Experimental results

Task: give the experimental result for FeSO4(H2O)7 (monoclinic, 298 K).
Answer: elastic constant C46 0.1 GPa

Q: What elastic constant C46 has been measured for CaSO4(H2O)2 (gypsum)?
A: -1.1 GPa.